NaCa3(CO3)2F3(H2O) (P32, at 589 nm, sheldrickite, along c) | experimental | refractive index 1.563
NaMg3Cr6(BO3)3Si6O18(OH)4 (at 589 nm, chromdravite (tourmaline), in the basal plane) | experimental | refractive index 1.778
Na2Ca2(Al2Si3O10)3(H2O)8 (at 589 nm, mesolite, approximate, greatest principal value) | experimental | refractive index 1.505
MgSiO3 (at 589 nm, enstatite, least principal value) | experimental | refractive index 1.651
MgF2 (film, antireflection coating material) | experimental | refractive index 1.38
KMgCl3(H2O)6 (at 589 nm, carnallite, single listed value for anisotropic crystal) | experimental | refractive index 1.48
AgI (at 589 nm, 298 K) | experimental | refractive index 2.218
As28Se72 (amorphous, film, at 632.8 nm, before light exposure) | experimental | refractive index 2.979
BeO (powder, fired at 1700 C) | experimental | refractive index 1.718
KCl (at 486.1 nm) | experimental | refractive index 1.4981
SiO2 (amorphous, transparency range) | experimental | refractive index 1.45
PbSO4 (at 589 nm, anglesite) | experimental | refractive index 1.9